Q: What activation energy of ionic conduction has been measured for Ag1.5Ga0.83P2S6 (amorphous, bulk glass, for Ag)?
A: 0.47 eV.

Q: What activation energy of ionic conduction has been measured for CsF (polycrystal, from fit of sigma, 603 to 823 K)?
A: 0.85 eV.

Task: give the experimental result for Na3PS4 (polycrystal, solution-synthesised in DME, 99% dense, for Na).
Answer: activation energy of ionic conduction 0.34 eV

Q: What activation energy of ionic conduction has been measured for ZrO2 (cubic, Y2O3-stabilised, approximate value, for O)?
A: 1.1 eV.

Q: What activation energy of ionic conduction has been measured for Li3N (bulk, for Li)?
A: 0.26 eV.

Q: What activation energy of ionic conduction has been measured for Bi2W0.95Nb0.05O5.975 (extrinsic, high-temperature region, for O)?
A: 0.5 eV.

Q: What activation energy of ionic conduction has been measured for Ag2Hg0.5SeI (for Ag)?
A: 0.16 eV.

Q: What activation energy of ionic conduction has been measured for Y0.05Mo0.05Er0.05Bi0.85O1.575 (Fm-3m, ceramic, cubic fluorite, high-temperature range, for O, 873 to 1073 K)?
A: 0.38 eV.

Q: What activation energy of ionic conduction has been measured for La0.9Sr0.1Ga0.9Mg0.1O2.9 (perovskite, extrinsic, acceptor-doped, for O)?
A: 1 eV.

Task: give the experimental result for Ce0.8Gd0.1Ca0.1O1.85 (ceramic, oxygen content nominal, printed as 2-delta, for O).
Answer: activation energy of ionic conduction 0.58 eV

Q: What activation energy of ionic conduction has been measured for NaCl (intrinsic, from sigma T, for Cl)?
A: 2.1 eV.

Task: give the experimental result for AgI (α, for Ag).
Answer: activation energy of ionic conduction 0.1 eV